Reported measurements

Ga6Tb (Ga6Pu type) | measured | unit cell a = 5.924 Å, c = 7.546 Å
HgBr (I4/mmm, HgCl type) | measured | unit cell a = 4.66 Å, c = 11.12 Å
GaSmTe3 (hexagonal) | measured | unit cell a = 10.49 Å, c = 6.44 Å
EuC6 (P63/mmc, first-stage intercalation compound, hexagonal) | measured | unit cell c = 9.73 Å
Na0.5Pb1.75GeS4 (cubic) | measured | unit cell a = 14.115 Å
CaFe2As2 (orthorhombic) | measured | unit cell b = 5.458 Å
FeCO3 (R-3c, siderite, calcite type) | measured | unit cell a = 4.689 Å, c = 15.373 Å
Ti3S4 (powder, monoclinic superstructure of NiAs type) | measured | unit cell a = 5.98 Å, b = 3.44 Å
La3Rh4Sn13 (La3Rh4Sn13 type) | measured | unit cell a = 9.745 Å
PrPt3 (Fd-3m, C15, arc-melted alloy of nominal RE:Pt 1:3) | measured | unit cell a = 7.644 Å
Rh5GaGe4 (P213, B20) | measured | unit cell a = 4.832 Å
PrBa2Cu2.55Co0.45O7 (ceramic, oxygen content 7-δ) | measured | unit cell a = 3.925 Å, b = 3.931 Å, c = 11.719 Å
CaO (cubic) | measured | unit cell a = 4.807 Å
MgO (periclase) | measured | unit cell a = 4.21 Å
YbAl3 (Pm-3m, Cu3Au type) | measured | unit cell a = 4.202 Å
Y0.8Ca0.2Ba2Cu2.85Ni0.15O7 (ceramic, nominal composition, oxygen content 7-delta) | measured | unit cell a = 3.837 Å, b = 3.88 Å, c = 11.677 Å
Cd3Sb2 (monoclinic, metastable phase) | measured | unit cell a = 7.21 Å, b = 13.54 Å, c = 6.17 Å
Pr(OH)2Cl (1s monoclinic) | measured | unit cell b = 3.89 Å
In0.90Sb0.90Zn0.10S0.10 (F-43m, powder, sphalerite, 293 K) | measured | unit cell a = 6.446 Å
ZrO2 (tetragonal) | measured | unit cell a = 5.1 Å, c = 5.3 Å
K8U16O52 | measured | unit cell a = 14.29 Å, c = 14.014 Å
Mg1.8Fe0.2SiO4 (wadsleyite (β), monoclinic, hydrous, 2.4 wt% H2O, I2/m setting) | measured | unit cell a = 5.7 Å, b = 11.502 Å, c = 8.267 Å
Tl2CdNi(NO2)6 | measured | unit cell a = 10.39 Å
Mn11Si19 (tetragonal) | measured | unit cell a = 5.53 Å
NiS (R3m, millerite) | measured | unit cell a = 9.612 Å
AlCo(NH4)(PO4)2 (monoclinic, first of two monoclinic forms) | measured | unit cell a = 13.404 Å, b = 13.205 Å, c = 8.935 Å
TiC0.38H0.43 (P-3m1, hexagonal) | measured | unit cell a = 3.024 Å, c = 4.894 Å
SrNiF4 (BaZnF4 type) | measured | unit cell a = 3.935 Å, b = 14.435 Å, c = 5.653 Å
K2VF6 (P63mc, hexagonal K2MnF6 type) | measured | unit cell a = 5.79 Å, c = 9.34 Å
Fe3C (cementite) | measured | unit cell a = 4.525 Å, b = 5.088 Å, c = 6.74 Å
ThV2O7 (powder, β, orthorhombic) | measured | unit cell a = 7.216 Å, b = 6.964 Å, c = 22.8 Å
SnS2 (hP3) | measured | unit cell a = 3.64 Å